When Na2Te (antifluorite, for Na-Te) is measured, the bond length is 3.2 Å.

Researchers measured SbCl5 (equatorial bonds, solid state, for Sb-Cl) and found that its bond length is 2.3 Å.